Reported measurements

When Gd (polycrystal, purity 99.7%, 300 K) is measured, the thermal conductivity is 8 W/(m K).